Experimental results

Researchers measured CdSe (point group 6mm, d31) and found that its second-harmonic coefficient is 19 pm/V.
Researchers measured SiO2 (at 1064 nm, quartz, d11) and found that its second-harmonic coefficient is 0.27 pm/V.
Researchers measured BaTiO3 (at 1064 nm, tetragonal 4mm, d31) and found that its second-harmonic coefficient is 16 pm/V.
Researchers measured Ba2NaNb5O15 (d24) and found that its second-harmonic coefficient is 11 pm/V.